Values from experiment

compound	resistivity (measured) [μΩ cm]
Dy (hcp)	91
Zn (along c, 301 K)	5.7
Ta (291 K)	15
Pt0.9Ir0.1 (alloy, includes impurity scattering, 293 K)	25
Au0.188Pd0.812 (100 K)	15
Al (polycrystal, annealed, EC grade (1350) commercial-purity aluminium)	2.8
Tc (P63/mmc, hcp, 298 K)	18
Ru (film, thin film, thermal ALD at 270 C with oxygen)	15
Fe0.942Si0.058 (polycrystal, grain-oriented sheet)	47
Al (Fm-3m, cubic, 300 K)	2.7
FeGe (P213, film, B20, epitaxial (111) film, thickness above 30 nm, approximate, 300 K)	300
Be (polycrystal, 373.2 K)	5.3
Zn (291 K)	6
Ni87Fe8Mo5 (298 K)	72
Zr (compact ductile metal, 673 K)	107
Pt0.956Mo0.044 (298 K)	32
Ni0.60Fe0.10Co0.30 (demagnetized state, 298 K)	18
Na (printed as conductivity, 273 K)	4.2
Fe0.923Si0.077	58
Al0.99Cu0.01 (polycrystal, solid solution, quenched from 500 C solution treatment, 293 K)	3.5
Ni (fcc, pure nickel, derived from samples of different purity, 600 K)	25
TaN (bulk literature value)	128
V (Im-3m, bcc, 298 K)	20
Ta (Im-3m, bcc)	12